Values from experiment

## ZnCr2O4 (Fd-3m, spinel, quenched from 1300 C)
Experimental results
unit cell: a = 8.328 Å

## ZnGa2O4 (Fd-3m, spinel)
Experimental results
unit cell: a = 8.32 Å